Experimental results

Q: What magnetic order has been measured for Yb2O2S?
A: antiferromagnetic.